## Li3Sb (α)
Measured results
ionisation energy: 3.9 eV

## CdF2 (photoemission threshold)
Measured results
ionisation energy: 11.7 eV